Values from experiment

composition & method & bulk modulus [GPa] \\
\hline
AlAs (P63/mmc, NiAs type, high-pressure phase, extrapolated to zero pressure) & experiment & 73 \\
Hg0.91Mn0.09Te (F-43m, zincblende, reciprocal of measured volume compressibility) & experiment & 38.5 \\
Pb (isothermal, 80 K) & experiment & 47.3 \\
CuCl & experiment & 39.3 \\
K (4 K) & experiment & 3.7 \\
N2 (P63/mmc, β, adiabatic, 40 K) & experiment & 1.45 \\
Ti (P63/mmc, hcp, adiabatic, 298 K) & experiment & 107.3 \\
ZrSiO4 & experiment & 228 \\
ThOS & experiment & 201 \\
ZnFe2O4 (Fd-3m, spinel, isothermal, second-order Birch-Murnaghan fit, 298 K) & experiment & 180 \\
C2N2(CH2) (orthorhombic, second-order Birch-Murnaghan fit, 298 K) & experiment & 258 \\
SrSO4 (celestite, isotropic polycrystalline average) & experiment & 81.9 \\
Br2 (solid, pressure derivative assumed 5.2) & experiment & 13.3 \\
Er & experiment & 47.4 \\
Ag (isothermal, converted from adiabatic, 572.5 K) & experiment & 89.8 \\
Ge25Se75 (amorphous, 293 K) & experiment & 12.3 \\
NiO & experiment & 205 \\
Na4Al3Si3O12Cl (sodalite, isothermal, pressure derivative assumed 4) & experiment & 52 \\
Mg2SiO4 (Fd-3m, ringwoodite, anhydrous) & experiment & 182 \\
Mg2SiO4 (adiabatic, isotropic average, 300 K) & experiment & 128.6 \\
Ho & experiment & 40.8 \\
Ru (Reuss value from single-crystal elastic constants, 73 K) & experiment & 314.7 \\
Cr (polycrystal, bcc) & experiment & 162 \\
NaCl (from measured single-crystal elastic constants) & experiment & 25.7 \\